[experimental] Sr0.6Ba0.4Nb2O6 (tungsten bronze, along a): static permittivity = 470
[experimental] NaF (298 K): static permittivity = 5.08
[experimental] S (at 100 Hz to 1 kHz, along [100], 298 K): static permittivity = 3.75
[experimental] NaBrO3 (NaClO3 structure, 298 K): static permittivity = 5.96
[experimental] Pb(Zn0.3067Nb0.6133Ti0.08)O3 (poled along [001], along [001], 298 K): static permittivity = 7000
[experimental] C (diamond, CVD diamond): static permittivity = 5.5
[experimental] Pb0.8Ca0.2Zr0.8Fe0.1Nb0.1O3 (ceramic, at microwave frequency): static permittivity = 336
[experimental] BaCl2 (298 K): static permittivity = 9.81
[experimental] Ca0.6Nd0.4Ti0.6Al0.4O3 (ceramic, at microwave frequency): static permittivity = 37
[experimental] GaAs (for shear acoustic mode, 300 K): static permittivity = 13.5
[experimental] SiO2 (α-quartz, along a, 298 K): static permittivity = 4.5
[experimental] BaTi4O9 (ceramic, at 4 GHz): static permittivity = 40
[experimental] AlPO4 (berlinite, unclamped, along a): static permittivity = 4.73
[experimental] Al2O3 (sapphire, anisotropic, one of two principal values): static permittivity = 11.6
[experimental] NaCl: static permittivity = 5.7
[experimental] Pb0.93La0.1Ti0.975O3 (film, at 1 kHz, sol-gel, random orientation): static permittivity = 220